Experiment gives GaAs (relatively pure sample, 300 K) a hole mobility of 400 cm²/(V s). Experiment gives CdTe (298 K) a hole mobility of 90 cm²/(V s). Experiments find that GaP (F-43m, zincblende, acceptor density about 1e15 cm-3, 300 K) has a hole mobility of 150 cm²/(V s). Experiments find that ZnO (film, 4.5e+17 carriers per cm³, p-type, N-doped, MBE-grown, approximate, Hall) has a hole mobility of 1 cm²/(V s). Experiments find that FeSi2 (Cmce, polycrystal, 3.7e+17 carriers per cm³, β, nondoped, p-type, sintered, about 95% dense, Hall, 300 K) has a hole mobility of 2.1 cm²/(V s). Experiments find that GaAs (low-field, 300 K) has a hole mobility of 400 cm²/(V s). Experiment gives SiC (P63mc, 4H, undoped, 298 K) a hole mobility of 115 cm²/(V s). Experiments find that CdSe has a hole mobility of 65 cm²/(V s). Experiments find that Ge (lattice mobility, intrinsic material, drift, 300 K) has a hole mobility of 1900 cm²/(V s). Experiment gives Al0.3Ga0.7As (p-type, majority carriers, 298 K) a hole mobility of 130 cm²/(V s). Experiment gives Hg0.795Cd0.205Te (heavy holes, 77 K) a hole mobility of 450 cm²/(V s). Experiments find that Cs2SnI6 (cubic, p-type, doped with Sn2+, Hall) has a hole mobility of 42 cm²/(V s). Experiment gives GaSb (film, 1.8e+16 carriers per cm³, undoped p-type MOCVD epilayer, highest value obtained, Hall, 77 K) a hole mobility of 1447 cm²/(V s). Experiments find that Si (diamond, drift, 300 K) has a hole mobility of 480 cm²/(V s). Experiments find that Ga2Te3 (α, p-type, 300 K) has a hole mobility of 50 cm²/(V s). Experiments find that Si (Fd-3m, diamond, low doping, 298 K) has a hole mobility of 480 cm²/(V s). Experiment gives Hg0.8Cd0.2Te (film, 6e+15 carriers per cm³, p-type as-grown MBE layer, (111)B orientation, Hall, 30 K) a hole mobility of 1100 cm²/(V s). Experiments find that AlAs (F-43m, sphalerite) has a hole mobility of 180 cm²/(V s). Experiment gives ZnSiAs2 (I-42d, chalcopyrite) a hole mobility of 140 cm²/(V s). Experiment gives C (film, diamond, B-doped homoepitaxial CVD film, [B] about 1e17 cm-3, 298 K) a hole mobility of 1000 cm²/(V s). Experiment gives Al0.33Ga0.67As (film, 1.3e+18 carriers per cm³, Be-implanted p-type, annealed 900 C 5 s, Hall, 298 K) a hole mobility of 95 cm²/(V s). Experiments find that CuInSe2 (5.8e+16 carriers per cm³, p-type, Cu:In:Se = 22.91:27.07:50.02) has a hole mobility of 4 cm²/(V s). Experiments find that Si (intrinsic, high purity, 298 K) has a hole mobility of 500 cm²/(V s). Experiment gives Si (intrinsic (lattice) mobility, drift, 298 K) a hole mobility of 510 cm²/(V s).